Laboratory data

compound & method & thermal conductivity [W/(m K)] \\
\hline
W (573 K) & experiment & 138 \\
Na0.04Ca0.96Al1.96Si2.04O8 (powder, anorthite, bulk mineral average, from water-saturated powder) & experiment & 1.67 \\
Bi0.54Sb1.46Te3 (lattice part, p-type, undoped, 298 K) & experiment & 1.07 \\
TiN (Fm-3m, rock salt) & experiment & 29.1 \\
Sr (298 K) & experiment & 35.4 \\
YAl3(BO3)4 (Yb-doped laser crystal) & experiment & 3 \\
B4C (ceramic, 2-5% porosity, 373 K) & experiment & 29.3 \\
Bi (R-3m, α-As type) & experiment & 7.87 \\
LiYb0.25Y0.75F4 (along c, 298 K) & experiment & 3.41 \\
ZrO2 (1478 K) & experiment & 2.05 \\
K8Ga8Sn38 (clathrate-I, 298 K) & experiment & 2 \\
Ti (polycrystal, commercially pure, 88 K) & experiment & 17.6 \\
Ni (99.9% pure, 373 K) & experiment & 83.2 \\
PbTe (Fm-3m, NaCl type, approximate, 298 K) & experiment & 2.3 \\
CsBr (323 K) & experiment & 0.81 \\
CeO2 (ceramic, bulk density 6.20 g/cm3, 310.9 K) & experiment & 11.5 \\
In2Te3 (β, 100 K) & experiment & 0.787 \\
Nb (2400 K) & experiment & 75.6 \\
NaCl (292 K) & experiment & 5.69 \\
(Yb1.90S2)0.62NbS2 (lattice part, in the basal plane, 300 K) & experiment & 0.8 \\
Bi2Te3 (total) & experiment & 1.85 \\
C (graphite, pyrolytic, in the basal plane, 600 K) & experiment & 892 \\
Hf2InC (211 MAX phase, 298 K) & experiment & 26.5 \\
Gd3Sc2Ga3O12 (Ia-3d, garnet) & experiment & 7 \\